According to lab measurements, GaAs (shallow donor, 1S-2P energy plus calculated 2P binding energy, for Si, 4.2 K) has a defect level below the conduction band of 5.8 meV.
In the laboratory, SiC (6H, h site, thermal activation energy, tentative assignment, for Z1/Z2 center, 150 to 320 K) shows a defect level below the conduction band of 620 meV.